Values from experiment

UO2Se2O5 | measured | unit cell a = 9.405 Å, b = 11.574 Å, c = 6.698 Å
Ca5(SiO4)2CO3 (spurrite) | measured | unit cell a = 10.49 Å, b = 6.705 Å, c = 14.16 Å
PaCl4 (tetragonal) | measured | unit cell a = 8.377 Å, c = 7.482 Å
YB66 (cubic) | measured | unit cell a = 23.34 Å
Rb2KC60 (fcc, sample No. 2 of two with same nominal composition) | measured | unit cell a = 14.364 Å
K2In2Sb3 (monoclinic) | measured | unit cell c = 16.79 Å
Pd7Se4 (annealed at 405 C) | measured | unit cell a = 5.381 Å, b = 6.873 Å, c = 10.172 Å
SbI3 (monoclinic) | measured | unit cell a = 7.281 Å, b = 10.902 Å, c = 8.946 Å
Co2Ta (P63/mmc, C36) | measured | unit cell a = 4.747 Å, c = 15.47 Å
SrW0.5Ni0.5O3 (tetragonal perovskite, cell of 1 formula unit) | measured | unit cell a = 3.931 Å, c = 3.959 Å
MgAl2O4 (Fd-3m, powder, spinel, quenched from 1673 K, 294 K) | measured | unit cell a = 8.084 Å
Cu0.20Y2Sn0.95S5 (orthorhombic) | measured | unit cell a = 11.249 Å, b = 7.699 Å, c = 3.785 Å